| compound | bond length [Å], measured |
|---|---|
| Se (monoclinic, for Se-Se) | 2.3 |